Experiments find that CuSO4(H2O)5 (298 K) has a standard entropy of 305.3 J/(mol K).
Experiments find that HgO (yellow, 298 K) has a standard entropy of 69.87 J/(mol K).
Experiments find that As4S4 (P21/c, realgar, 298.15 K) has a standard entropy of 254.1 J/(mol K).
Experiments find that TiBr4 (298.15 K) has a standard entropy of 243.6 J/(mol K).
Experiments find that Al2Si4O10(OH)2 (pyrophyllite, 298.15 K) has a standard entropy of 239.4 J/(mol K).
Experiments find that As (298 K) has a standard entropy of 35.15 J/(mol K).
Experiment gives HgS (red, 298 K) a standard entropy of 82.4 J/(mol K).
Experiments find that Zr (hcp, 298 K) has a standard entropy of 38.9 J/(mol K).